- CoF2 (P42/mnm, rutile): unit cell (lab-measured) a = 4.7 Å, c = 3.18 Å
- MnFe2O4 (Fd-3m, spinel (jacobsite), natural mineral, near-ideal composition): unit cell (lab-measured) a = 8.51 Å
- (La0.20Sm0.20Dy0.21Er0.20Nd0.19)2O3 (Im-3m, polycrystal, X-type cubic, 2475 K): unit cell (lab-measured) a = 4.32 Å
- Fe2P (P-62m): unit cell (lab-measured) a = 5.87 Å, c = 3.46 Å
- AuSn (P63/mmc, NiAs type): unit cell (lab-measured) a = 4.32 Å, c = 5.52 Å
- CrAs (MnP type, setting with c as NiAs-type hexagonal axis, 298 K): unit cell (lab-measured) a = 3.46 Å, b = 6.21 Å, c = 5.65 Å
- Al2SiO5 (sillimanite): unit cell (lab-measured) a = 7.49 Å, b = 7.67 Å, c = 5.78 Å
- BaThF6 (D0_6): unit cell (lab-measured) a = 4.29 Å, c = 7.54 Å
- CuMn6SiO12 (I41/acd, abswurmbachite): unit cell (lab-measured) a = 9.41 Å, c = 18.55 Å
- BaFe12O19 (powder, hexagonal): unit cell (lab-measured) a = 5.88 Å, c = 23.2 Å
- Ce3Ru2C5 (hexagonal): unit cell (lab-measured) a = 8.79 Å, c = 5.3 Å
- Pu0.65U0.35 (ζ, pseudo-cubic, pseudo-cubic cell): unit cell (lab-measured) a = 10.69 Å
- Li0.67H0.33IO3 (P63, α-LiIO3 type): unit cell (lab-measured) a = 5.55 Å, c = 4.95 Å
- Mg2Ce (Fd-3m, MgCu2 type): unit cell (lab-measured) a = 8.7 Å
- Al71Ni16Co13 (decagonal quasicrystal, S1 superstructure, period along tenfold axis, rounded, along c): unit cell (lab-measured) c = 8 Å
- Li2CoSiO4 (Pmn21 orthorhombic, prepared by solution reaction): unit cell (lab-measured) a = 6.29 Å, b = 5.35 Å, c = 4.94 Å
- LiH (Fm-3m, rock-salt, natural lithium, 473 K): unit cell (lab-measured) a = 4.12 Å
- NaFe3(SO4)2(OH)6 (natrojarosite, synthetic): unit cell (lab-measured) c = 16.7 Å
- TiN (Fm-3m, film, NaCl type, normal to film, 7.9 GPa compressive residual stress): unit cell (lab-measured) a = 4.25 Å
- NaTaO3 (P4/mbm, powder, tetragonal perovskite, P4/mbm, 843 K): unit cell (lab-measured) a = 5.55 Å, c = 3.93 Å
- Ni2PSn (T5, Ni2PSn type): unit cell (lab-measured) b = 3.59 Å
- Pb2Sb2O7 (deformed weberite type, I2cm setting): unit cell (lab-measured) a = 7.48 Å, b = 7.86 Å, c = 10.43 Å
- YbVO3 (orthorhombic): unit cell (lab-measured) a = 5.22 Å, b = 5.56 Å, c = 7.54 Å
- Cs0.32WO3 (powder, hexagonal tungsten bronze): unit cell (lab-measured) a = 7.42 Å, c = 7.63 Å
- Fe3O4 (powder, monoclinic, below Verwey transition, 90 K): unit cell (lab-measured) a = 5.94 Å, b = 5.92 Å, c = 16.77 Å
- Na2Mg(CO3)2: unit cell (lab-measured) a = 4.96 Å, c = 16.53 Å
- KCa2Be2.3Al0.7Si12O29.7(OH)0.3(H2O)0.7 (P6/mcc, milarite, natural mineral): unit cell (lab-measured) a = 10.4 Å, c = 13.8 Å
- Pr6Ge2.5S14 (hexagonal): unit cell (lab-measured) a = 10.13 Å
- Na2Hf(SO4)3(H2O)3: unit cell (lab-measured) a = 7.09 Å, b = 7.79 Å, c = 22.18 Å
- MgCO3 (R-3c, powder, magnesite, 298 K): unit cell (lab-measured) a = 4.63 Å, c = 15.03 Å
- PbWO4 (tetragonal): unit cell (lab-measured) a = 5.46 Å, c = 12.02 Å
- Ni50Mn40Sn10 (14M martensite): unit cell (lab-measured) a = 4.33 Å, b = 5.57 Å, c = 29.97 Å